Experimental results

Task: give the experimental result for Hg2Ni2F6S (Fd-3m, pyrochlore).
Answer: unit cell a = 10.708 Å

Task: give the experimental result for CoSe (NiAs type).
Answer: unit cell a = 3.62 Å

Task: give the experimental result for Ni3S4 (Fd-3m, spinel).
Answer: unit cell a = 9.476 Å

Task: give the experimental result for Sn (Fd-3m, α (diamond), low-temperature phase, below 13 C).
Answer: unit cell a = 6.489 Å

Q: What unit cell has been measured for Mg2.25Fe0.75Si2O5(OH)4 (antigorite)?
A: a = 43.53 Å, b = 9.259 Å, c = 7.263 Å.

Task: give the experimental result for FeO(OH) (lepidocrocite).
Answer: unit cell a = 3.06 Å

Q: What unit cell has been measured for LiN2H3BH3 (β, 298 K)?
A: a = 10.252 Å, b = 8.479 Å, c = 7.469 Å.

Q: What unit cell has been measured for Fe (bcc, 298 K)?
A: a = 2.867 Å.